Laboratory data

Researchers measured Fe3O4 (powder, magnetite, sextet with isomer shift 0.36 mm/s, in airborne particles, for Fe, 298 K) and found that its hyperfine field is 49.2 T. Researchers measured Fe3O4 (magnetite, tetrahedral Fe(III) site, for Fe, 140 K) and found that its hyperfine field is 50.2 T. When BaFe11.5Mn0.5O19 (powder, hexaferrite, 4f2 site, for Fe, 300 K) is measured, the hyperfine field is 51.1 T. When Mn0.5Mg0.5Fe2O4 (polycrystal, larger-field, stronger of two overlapping sextets; approximate composition, for Fe, 293 K) is measured, the hyperfine field is 47.5 T. Researchers measured Sr3Fe2MoO9 (powder, double perovskite, average over all Fe sites, for Fe, 4.2 K) and found that its hyperfine field is 49.8 T. Researchers measured YBa2(Cu0.99Fe0.01)3O6.02 (Cu(1) site, transferred from Cu(2), for Cu, 4.2 K) and found that its hyperfine field is 0.2 T. When Dy3Fe27.4Cr1.6 (Fe site type 4, for Fe, 4.2 K) is measured, the hyperfine field is 28 T. Researchers measured YFe10V2 (I4/mmm, ThMn12 type, average over Fe sites, for Fe) and found that its hyperfine field is 23 T. When Ni0.4Cu0.2Zn0.4Fe2O4 (Fd-3m, powder, spinel, A (tetrahedral) site, calcined at 950 C, for Fe, 298 K) is measured, the hyperfine field is 46.05 T. When GaV4S8 (powder, moment perpendicular to local trigonal axis, for V, 1.4 K) is measured, the hyperfine field is 2.6 T. Researchers measured Fe2(PO4)O (Pnma, α, Fe(III) site, for Fe, 30 K) and found that its hyperfine field is 50 T. Researchers measured Yb5Fe2B6 (Fe3 on R 6c site, for Fe, 80 K) and found that its hyperfine field is 2.8 T.